Another example is LiZnAs, with a gap of 1.51 eV.

The valence and conduction bands of As2O3 are separated by 4.0 eV.

GeAs2 has a gap of about 1.06 eV.

It takes 1.2 eV to lift an electron across the gap of RuAsS.